Values from experiment

composition & method & piezoelectric coefficient d14 [pC/N] \\
\hline
ZnS (cubic) & experiment & 3 \\